Experimental results

Q: What bond length has been measured for MnF3 (monoclinic distorted VF3 type, two shortest bonds of distorted octahedron, for Mn-F)?
A: 1.79 Å.

Q: What bond length has been measured for Co (to 6 neighbours in same close-packed layer, for Co-Co, 298 K)?
A: 2.507 Å.